[experimental] InP (donor, Ti4+/Ti3+, for Ti): defect level below the conduction band = 0.5 eV
[experimental] Si (acceptor, <111> pair, for Fe-B pair): defect level below the conduction band = 0.27 eV
[experimental] CuGaSe2 (deep donor, I on Se site, for I): defect level below the conduction band = 0.38 eV
[experimental] Si (acceptor, group V donor paired with vacancy, electron-irradiated, for donor-vacancy complex (E-centre)): defect level below the conduction band = 0.4 eV
[experimental] Sn (α, donor, for Sb): defect level below the conduction band = 0.004 eV
[experimental] SiC (film, 4H, acceptor, proton irradiated, for C vacancy (Z1/Z2 centre)): defect level below the conduction band = 0.72 eV
[experimental] Si (nitrogen-related level, as-grown n-type float-zone, for N): defect level below the conduction band = 0.57 eV
[experimental] Si (film, electron trap, activation enthalpy, clean before Au or Pt contamination, for Frank partial dislocation at oxygen-induced stacking fault): defect level below the conduction band = 0.415 eV